Laboratory data

## Au (second term of two-exponential fit, for Au, 603 to 1333 K)
Lab-measured results
activation energy of diffusion: 212 kJ/mol

## V3Ga (Pm-3n, A15, bulk diffusion, for V)
Lab-measured results
activation energy of diffusion: 415 kJ/mol

## SiO2 (amorphous, vitreous, molecular diffusion, for D = D0 T exp(-Q/RT), for H2O)
Lab-measured results
activation energy of diffusion: 71 kJ/mol

## Au (for Au)
Lab-measured results
activation energy of diffusion: 176 kJ/mol

## Ni (chemical diffusion, 0-0.93 at% Mo, for Mo, 1423 to 1673 K)
Lab-measured results
activation energy of diffusion: 289 kJ/mol

## Fe0.982V0.018 (polycrystal, for Fe, 1173 to 1773 K)
Lab-measured results
activation energy of diffusion: 237 kJ/mol

## Zr0.88Al0.12 (interdiffusion, for Al, 1373 to 1573 K)
Lab-measured results
activation energy of diffusion: 189 kJ/mol

## Zn (for Zn)
Lab-measured results
activation energy of diffusion: 91 kJ/mol

## Cu (for Ge, 975 to 1288 K)
Lab-measured results
activation energy of diffusion: 187 kJ/mol

## Mo (for S, 2493 to 2743 K)
Lab-measured results
activation energy of diffusion: 423 kJ/mol

## Y3Fe5O12 (for O, 1373 to 1746 K)
Lab-measured results
activation energy of diffusion: 273 kJ/mol

## Au (for H, 523 to 1073 K)
Lab-measured results
activation energy of diffusion: 21 kJ/mol

## Nb (for Nb, 1151 to 2668 K)
Lab-measured results
activation energy of diffusion: 402 kJ/mol

## Fe (α, paramagnetic state, magnetic term alpha=0.060, for Ni, 788 to 1160 K)
Lab-measured results
activation energy of diffusion: 268 kJ/mol

## Y2O3 (C-type, undoped, oxygen pressure 150 Torr, for O, 1373 to 1773 K)
Lab-measured results
activation energy of diffusion: 191 kJ/mol

## V (polycrystal, for S, 1320 to 1520 K)
Lab-measured results
activation energy of diffusion: 142 kJ/mol

## Al0.0795Fe0.9205 (polycrystal, for Fe)
Lab-measured results
activation energy of diffusion: 251 kJ/mol

## Fe3O4 (for Fe, 1043 to 1473 K)
Lab-measured results
activation energy of diffusion: 226 kJ/mol

## U (for Cr, 1070 to 1310 K)
Lab-measured results
activation energy of diffusion: 102 kJ/mol

## W0.9615Re0.0385 (for C, 1773 to 2073 K)
Lab-measured results
activation energy of diffusion: 155 kJ/mol

## SeF6 (bcc, apparent NMR value, molecular self-diffusion, plastic phase, for SeF6)
Lab-measured results
activation energy of diffusion: 38 kJ/mol

## Th (α, solid solution range, for N, 1118 to 1763 K)
Lab-measured results
activation energy of diffusion: 94 kJ/mol

## Co (polycrystal, paramagnetic region, for Ni, 1465 to 1570 K)
Lab-measured results
activation energy of diffusion: 252 kJ/mol

## Cu0.82Sn0.18 (polycrystal, γ, for Sn, 873 to 998 K)
Lab-measured results
activation energy of diffusion: 122 kJ/mol